[experimental] GaAs (r41, unclamped): Pockels coefficient = -1.17 pm/V
[experimental] Zn0.95Mn0.05O (film, effective coefficient r_c, dipolar contribution only, ac bias): Pockels coefficient = 0.5 pm/V
[experimental] LiNbO3 (at 633 nm, r22 unclamped, absolute value, congruent, undoped, 298 K): Pockels coefficient = 6.6 pm/V
[experimental] GaAs (at 1060 nm, zincblende, r41, unclamped): Pockels coefficient = -1.17 pm/V
[experimental] BaTiO3 (P4mm, tetragonal, r42, approximate; literature values vary widely): Pockels coefficient = 820 pm/V
[experimental] ZnGeP2 (I-42d, at 3390 nm, r41, unclamped or clamped, 298 K): Pockels coefficient = 1.6 pm/V
[experimental] CdS (at 633 nm, r33, clamped): Pockels coefficient = 2.4 pm/V
[experimental] ZnTe (at 616 nm, cubic, r41, unclamped): Pockels coefficient = 4.27 pm/V